Values from experiment

Experiment gives Mg3Al2Si3O12 (Ia-3d, pyrope garnet, octahedral site, for Al-O) a bond length of 1.887 Å.
Experiments find that RbNiF3 (P63/mmc, 6H, Ni(2)-F(1), three bonds, for Ni-F) has a bond length of 2.036 Å.
Experiments find that Sb2O3 (Pccn, valentinite, for Sb-O) has a bond length of 1.98 Å.
Experiments find that CuSn (P63/mmc, NiAs type, for Cu-Sn) has a bond length of 2.73 Å.
Experiment gives NbB (within boron zigzag chain, for B-B) a bond length of 1.86 Å.
Experiments find that CdGeO3 (garnet-like high-pressure phase, average, eight-coordinated Cd(I) site, for Cd-O) has a bond length of 2.45 Å.
Experiments find that Hf (Im-3m, bcc (A2), high-temperature phase, above 2013 K, for Hf-Hf) has a bond length of 3.126 Å.
Experiment gives Al2SiO5 (kyanite, mean, tetrahedral Si2 site, for Si-O) a bond length of 1.636 Å.
Experiments find that H2SeO4 (mean, Se-OH bond, O is hydrogen donor, for Se-O) has a bond length of 1.684 Å.
Experiments find that Bi3Mn4O12(NO3) (P3, powder, Bi(1)-O(4), longer bonds of octahedron, for Bi-O) has a bond length of 2.41 Å.
Experiment gives KMg3AlSi3O10(OH)2 (phlogopite, mean, tetrahedral site, Al0.25Si0.75 occupancy, for (Al,Si)-O) a bond length of 1.651 Å.
Experiments find that NaInO2 (R-3m, α-NaFeO2 type, for In-O) has a bond length of 2.15 Å.
Experiments find that V2O5 (Pmmn, orthorhombic, ladder oxygen O_III, two equal bonds, for V-O) has a bond length of 1.88 Å.
Experiments find that SiO2 (P3121, α-quartz, shorter of two Si-O bonds, for Si-O) has a bond length of 1.597 Å.
Experiment gives Rb6Mo24Se26 (R-3, within Mo(2) triangle, for Mo-Mo) a bond length of 2.672 Å.
Experiment gives Ca3WO5Cl2 (basal bonds of square pyramidal WO5, for W-O) a bond length of 1.9 Å.
Experiments find that Pr0.64Ca0.36MnO3 (Pnma, polycrystal, orthorhombic, shortest of three Mn-O distances, for Mn-O) has a bond length of 1.935 Å.
Experiment gives K2Mo8O16 (Mo(1)-O(4), distorted clusters, for Mo-O) a bond length of 2.09 Å.
Experiments find that TaSe3 (chains with weak Se-Se bond, for Se-Se) has a bond length of 2.896 Å.
Experiment gives Co2(OH)3Cl (rhombohedral, Co site with four OH and two Cl, for Co-O) a bond length of 2.16 Å.
Experiments find that FeS (P63/mmc, NiAs type, for Fe-S) has a bond length of 2.45 Å.
Experiment gives LiB3O5 (Pna21, shortest of four Li-O distances, for Li-O) a bond length of 1.997 Å.
Experiments find that Ce(IO3)4H2O (I1 site, one of several bonds, for I-O) has a bond length of 1.84 Å.
Experiments find that InP (for In-P) has a bond length of 2.542 Å.
Experiment gives TiO2 (Pbcn, TiO2(II), α-PbO2 type, two longer bonds of the octahedron, for Ti-O) a bond length of 2.05 Å.
Experiment gives CaMg3(CO3)4 (R32, powder, huntite, for Ca-O) a bond length of 2.41 Å.
Experiment gives Tl2Ba2Ca2Cu3O10 (I4/mmm, tetragonal Tl-2223, for Ba-O, 298 K) a bond length of 2.768 Å.
Experiment gives Lu3Fe5O12 (Ia-3d, garnet, tetrahedral site, for Fe-O) a bond length of 1.868 Å.
Experiments find that ThGeO4 (I41/amd, powder, zircon, for Ge-O, 300 K) has a bond length of 1.748 Å.
Experiment gives NdGaO3 (Pna21, mean over distorted octahedron, for Ga-O) a bond length of 2 Å.
Experiment gives Ti (α, hcp, for Ti-Ti, 298 K) a bond length of 2.8956 Å.
Experiments find that Li5OsO6 (C2/m, two shorter bonds of compressed octahedron, for Os-O) has a bond length of 1.846 Å.